Laboratory data

compound & method & longitudinal speed of sound [m/s] \\
\hline
Na2CoGeO4 (orthorhombic, along [011]) & experiment & 4480 \\
Cu0.706Zn0.294 (brass, 70 Cu 30 Zn by weight) & experiment & 4700 \\
SiC (ceramic) & experiment & 12099 \\
LiNbO3 (R3c, along X) & experiment & 6548.7 \\
Al & experiment & 6100 \\
AlN (ceramic) & experiment & 10500 \\
Fe (electrolytic iron, 298 K) & experiment & 5900 \\
SiO2 (amorphous, film, sputtered film) & experiment & 5000 \\
K0.47Na0.53NbO3 ([001]C-poled, along [001]) & experiment & 5490 \\
Al & experiment & 6170 \\
Zn4Si2O7(OH)2(H2O) (hemimorphite, near a-b plane; along = direction cosines, along [-0.043,0.998,-0.036], 298 K) & experiment & 6471 \\
Rh (Fm-3m, fcc, 293 K) & experiment & 6190 \\